[experimental] Na3AlF6 (α (cryolite), 298.15 K): heat capacity = 217.4 J/(mol K)
[experimental] P (yellow, 293 K): heat capacity = 24.8 J/(mol K)
[experimental] Nd2(SO4)3 (298.15 K): heat capacity = 272.6 J/(mol K)
[experimental] FeCl2 (298 K): heat capacity = 76.4 J/(mol K)
[experimental] Si: heat capacity = 20.05 J/(mol K)
[experimental] Cu2O (293 K): heat capacity = 63 J/(mol K)
[experimental] InP (273 K): heat capacity = 44.6 J/(mol K)
[experimental] Fe (mean over 0-100 C, technically pure iron, 273 to 373 K): heat capacity = 25.9 J/(mol K)
[experimental] Pt (mean over 0 to 100 °C, 273 to 373 K): heat capacity = 25.4 J/(mol K)
[experimental] Si (Fd-3m, diamond, 293 K): heat capacity = 19 J/(mol K)
[experimental] Sr0.48Ba0.52Nb2O6 (ceramic): heat capacity = 158 J/(mol K)
[experimental] Ag2Te (298 K): heat capacity = 88.7 J/(mol K)
[experimental] Ag (fcc, 273 K): heat capacity = 25 J/(mol K)
[experimental] C (graphite, 300 K): heat capacity = 8.659 J/(mol K)
[experimental] As (black crystalline, 293 K): heat capacity = 25.7 J/(mol K)
[experimental] U3O8 (alpha, 298 K): heat capacity = 238.36 J/(mol K)
[experimental] KH2PO4 (298 K): heat capacity = 117 J/(mol K)
[experimental] CaCO3 (R-3c, calcite, 300 K): heat capacity = 83.45 J/(mol K)
[experimental] Pb (298 K): heat capacity = 26.67 J/(mol K)
[experimental] V (273 to 373 K): heat capacity = 24.5 J/(mol K)
[experimental] SiC (β, cubic, 298 K): heat capacity = 26.9 J/(mol K)
[experimental] Fe2SiO4 (Pnma, olivine, 298 K): heat capacity = 132.9 J/(mol K)
[experimental] SiC: heat capacity = 32 J/(mol K)
[experimental] HgO (orthorhombic, 298 K): heat capacity = 44.06 J/(mol K)
[experimental] W (300 K): heat capacity = 24.35 J/(mol K)
[experimental] AgCl (298.15 K): heat capacity = 52.886 J/(mol K)
[experimental] Ni (323 K): heat capacity = 26.77 J/(mol K)
[experimental] Cu0.65Zn0.35 (273 K): heat capacity = 23.7 J/(mol K)
[experimental] Er (293 K): heat capacity = 28 J/(mol K)
[experimental] MnCO3 (R-3c, rhodochrosite, corrected for impurities, 298.15 K): heat capacity = 80.3 J/(mol K)
[experimental] S: heat capacity = 24.1 J/(mol K)
[experimental] V (Im-3m, bcc, mean over 20-100 C, 293 to 373 K): heat capacity = 25.5 J/(mol K)